By experiment, one obtains for (ZrO2)0.8448(Y2O3)0.1552 (cubic, 673 K) an elastic constant C12 of 105 GPa.
By experiment, one obtains for V3Si (Pm-3n, A15, 77 K) an elastic constant C12 of 151 GPa.